Measured properties

Experiments find that CoCl2 (for Co) has an effective paramagnetic moment of 5.04 μB.
Experiments find that Ni0.20Co0.80As3 (Im-3, skutterudite, for Ni) has an effective paramagnetic moment of 0.804 μB.